Measured properties

In the laboratory, SnSe (orthorhombic, mass anisotropy 1:1:4, 4 K) shows a hole mass of 0.5 m_e. According to lab measurements, GaAs (298 K) has a hole mass of 0.54 m_e. In the laboratory, GaSb (light holes, 300 K) shows a hole mass of 0.06 m_e. According to lab measurements, ZnTe has a hole mass of 0.68 m_e. In the laboratory, CdTe (magnetic field along <111>, mass in plane normal to field, heavy holes) shows a hole mass of 0.84 m_e. In the laboratory, GaSe (P63/mmc, hexagonal, in the basal plane) shows a hole mass of 0.8 m_e. According to lab measurements, GaAs (F-43m, zincblende, along [100], light holes) has a hole mass of 0.09 m_e. In the laboratory, Ge (298 K) shows a hole mass of 0.28 m_e. In the laboratory, LaCuOSe (film, 1.7e+21 carriers per cm³, Mg-doped, degenerate, Drude analysis with Hall data) shows a hole mass of 1.6 m_e. According to lab measurements, HgTe (density-of-states) has a hole mass of 0.5 m_e. According to lab measurements, GaAs (probably density-of-states) has a hole mass of 0.5 m_e. In the laboratory, Sb2Te3 (R-3m, upper valence band, pocket principal axis m2) shows a hole mass of 1.24 m_e.